Measured properties

As measured, Na0.3CoO2(H2O)1.3 (P63/mmc) is found to have a unit cell of a = 2.823 Å, c = 19.621 Å.